Measured properties

compound & method & activation energy of diffusion [eV] \\
\hline
GaAs (intrinsic diffusivity, for S) & experiment & 2.6 \\